Experimental results

Na (enthalpy of atomization) was studied experimentally, and its cohesive energy equals 107 kJ/mol. As measured, Pb (enthalpy of atomization from standard state, 298 K) is found to have a cohesive energy of 195 kJ/mol. As measured, Rb (standard enthalpy of atomisation (sublimation), not 0 K) is found to have a cohesive energy of 81 kJ/mol. Zn (sublimation enthalpy at 25 C, 298 K) was studied experimentally, and its cohesive energy equals 131 kJ/mol. Nb (Im-3m, bcc) was studied experimentally, and its cohesive energy equals 720.13 kJ/mol. Cu (atomisation enthalpy at 298 K, from standard state, 298 K) was studied experimentally, and its cohesive energy equals 337.6 kJ/mol. Co (standard atomisation enthalpy at 298 K, 298 K) was studied experimentally, and its cohesive energy equals 428 kJ/mol. Mn (enthalpy of atomization at 25 °C, 298 K) was studied experimentally, and its cohesive energy equals 285 kJ/mol. As measured, Cs (standard atomization enthalpy) is found to have a cohesive energy of 79 kJ/mol. Rb (energy of sublimation) was studied experimentally, and its cohesive energy equals 82 kJ/mol. As measured, Rh (0 K) is found to have a cohesive energy of 552 kJ/mol. Se (atomisation enthalpy at 298 K, 298 K) was studied experimentally, and its cohesive energy equals 227.1 kJ/mol.